When TiN (film, cubic, epitaxial (001) film on MgO) is measured, the elastic constant C12 is 165 GPa.